Measurements on CePO4 (P21/c, monazite, for Pb, 1373 to 1623 K) yield an activation energy of diffusion of 6.1 eV. Measurements on InP (for In, 1111 to 1253 K) yield an activation energy of diffusion of 3.9 eV. By experiment, one obtains for Fe (α, solid solution, for B) an activation energy of diffusion of 0.88 eV. Measurements on GaSb (for Te, 593 to 923 K) yield an activation energy of diffusion of 1.2 eV. Measurements on Mg2SiO4 (buffer not determined, for Mg, along [001], 1573 to 1673 K) yield an activation energy of diffusion of 4.6 eV. Measurements on Si (positive-defect contribution to intrinsic diffusivity, for B) yield an activation energy of diffusion of 3.5 eV. Measurements on Fe61Al39 (Pm-3m, B2, for Fe) yield an activation energy of diffusion of 2.8 eV. Measurements on NaCl (high-temperature intrinsic region, for Na) yield an activation energy of diffusion of 1.8 eV. Measurements on Zr (polycrystal, hcp, dilute limit, for H) yield an activation energy of diffusion of 0.51 eV. By experiment, one obtains for Cu (Fm-3m, fcc, for Cu) an activation energy of diffusion of 2.1 eV. Measurements on SrF2 (Fm-3m, fluorite, intrinsic, for Sr) yield an activation energy of diffusion of 4.3 eV. Measurements on Si (intrinsic Si, singly negative vacancy component, for P) yield an activation energy of diffusion of 4 eV. By experiment, one obtains for KI (Fm-3m, NaCl structure, for I, 703 to 963 K) an activation energy of diffusion of 1.1 eV. Measurements on Mg (He-implanted thin foil, low He concentration, for He) yield an activation energy of diffusion of 0.62 eV. Measurements on Nb (interstitial impurity migration, for N) yield an activation energy of diffusion of 1.6 eV. By experiment, one obtains for Si (doubly negative-defect term, proportional to (n/ni)^2, for P) an activation energy of diffusion of 4.4 eV. By experiment, one obtains for Si (interstitial-limited, interstitial-substitutional mechanism, for Au, 1073 to 1473 K) an activation energy of diffusion of 1.1 eV. Measurements on SiO2 (amorphous, for B) yield an activation energy of diffusion of 2.4 eV. Measurements on KBr (lattice term of two-term fit, dislocation contribution separated, for Br, 673 to 973 K) yield an activation energy of diffusion of 2.6 eV. Measurements on PbS (at minimum total pressure, for Pb, 773 to 1073 K) yield an activation energy of diffusion of 1.5 eV. By experiment, one obtains for Si (negative-vacancy component, scales with n/ni, for Bi) an activation energy of diffusion of 4.1 eV. By experiment, one obtains for Ge (intrinsic, tracer self-diffusion, for Ge, 808 to 1177 K) an activation energy of diffusion of 3.1 eV. Measurements on Si (interstitial Ti, migration enthalpy, approximate, for Ti) yield an activation energy of diffusion of 1.8 eV. By experiment, one obtains for TiSi2 (film, volume diffusion, for P, 823 to 1073 K) an activation energy of diffusion of 2 eV. By experiment, one obtains for Al2O3 (for Al) an activation energy of diffusion of 4.9 eV. By experiment, one obtains for Si (diffusivity regarded as a lower limit, for V, 873 to 1473 K) an activation energy of diffusion of 1.6 eV. Measurements on Zr (for H) yield an activation energy of diffusion of 0.41 eV. Measurements on Pb (for Au) yield an activation energy of diffusion of 0.43 eV. By experiment, one obtains for Al (6.4 at% Mg, for Mg, 548 to 698 K) an activation energy of diffusion of 1.2 eV. By experiment, one obtains for Si (for B, along [111], 1223 to 1548 K) an activation energy of diffusion of 3.7 eV. By experiment, one obtains for Pb (for Sn) an activation energy of diffusion of 1 eV. Measurements on CdS (singly ionized Cd interstitials, in sulfur vapor, for Cd, 723 to 923 K) yield an activation energy of diffusion of 0.6 eV.